The energy gap of LaFe4As12 is 0 eV, as it is metallic.

Er2Fe3Si5 is a metal, with no energy gap.